Measured properties

## Pb (Fm-3m, fcc (A1), rolled and electrolytic lead, mean of six, 298 K)
Experimental results
density: 11.331 g/cm³

## Zn0.6Cu0.4Cr0.5Gd0.04Fe1.46O4 (Fd-3m, powder, cubic spinel, X-ray density)
Experimental results
density: 5.45 g/cm³